[measured] Sb (3d5/2, relative to valence band top, for Sb): core-level binding energy = 528.2 eV
[measured] Cr (film, 2p1/2, elemental Cr in Co-Cr coating, for Cr): core-level binding energy = 583.6 eV
[measured] ZnO (1s, for O): core-level binding energy = 530.3 eV
[measured] CaSb2O6 (P-31m, powder, hexagonal, P-31m, 3d3/2, doped with 2 mol% Mn4+, for Sb): core-level binding energy = 538.65 eV
[measured] MnO2 (α, 2p1/2, H+ form, for Mn): core-level binding energy = 654 eV
[measured] InP (3d5/2, for In): core-level binding energy = 444.6 eV
[measured] Au (film, 4f7/2, charge-reference value, for Au): core-level binding energy = 84 eV
[measured] SiO2 (2p, for Si): core-level binding energy = 103 eV
[measured] K (bcc, 3p, bulk component, for K): core-level binding energy = 18.354 eV
[measured] Pr (N4,5, for Pr): core-level binding energy = 114 eV
[measured] Bi (4f7/2, metallic Bi contamination on Cu3BiS3 surface, for Bi): core-level binding energy = 156.94 eV
[measured] Nd (3d5/2, for Nd): core-level binding energy = 980.8 eV